[experimental] Eu (bcc): Poisson's ratio = 0.167